formula & method & heat capacity [J/(mol K)] \\
\hline
Al2SiO5 (P-1, kyanite, 298 K) & experiment & 121.8 \\